Band gap
- YCo₃B₂: 0 eV
- TiCo: 0 eV
- UCo₂Ge₂: 0 eV
- UCoGa₅: 0 eV
- CoLa₃: 0 eV
- CoU₆: 0 eV